Task: give the experimental result for NaAlSiO4 (nepheline, 298 K).
Answer: standard entropy 124.3 J/(mol K)

Q: What standard entropy has been measured for V (Im-3m, bcc, 298.15 K)?
A: 28.936 J/(mol K).